Values from experiment

SrPt(CN)4(H2O)3 (intrachain Pt-Pt spacing, for Pt-Pt) by measurement -> bond length 3.09 Å
Al2SiO5 (Pnma, sillimanite, octahedral Al, for Al-O) by measurement -> bond length 1.91 Å